CdS (wurtzite) is characterized by a band gap of 2.42 eV.

Tl₆SI₄ is a semiconductor with a band gap of approximately 2.04 eV.